Reported measurements

When NaI (291 K) is measured, the density is 3.65 g/cm³.
Researchers measured MnFe2(PO4)2(OH)2(H2O)8 (pseudolaueite, specific gravity) and found that its density is 2.5 g/cm³.
Researchers measured AcCl3 (printed as specific gravity) and found that its density is 4.81 g/cm³.
Researchers measured Al2Si2O5(OH)4 (P1, kaolinite, specific gravity) and found that its density is 2.6 g/cm³.
When BiTe (P-3m1, tsumoite, calculated from X-ray cell) is measured, the density is 8.23 g/cm³.
When KSn2Li3Si12O30 (P6/mcc, brannockite) is measured, the density is 2.98 g/cm³.
When Pb3Te0.667Ga3.334Si1.999O14 (trigonal) is measured, the density is 6.552 g/cm³.
Researchers measured Sn (approximate, specific gravity relative to water at 39 F) and found that its density is 7.3 g/cm³.
When Cu (printed as specific gravity) is measured, the density is 8.92 g/cm³.
Researchers measured Al3Mg2 (Fd-3m, β, approximate value) and found that its density is 2.25 g/cm³.
When Dy2Si2O7 (powder, type E (orthorhombic)) is measured, the density is 5.78 g/cm³.
Researchers measured GeS (Pnma, orthorhombic, B16 type) and found that its density is 4.2 g/cm³.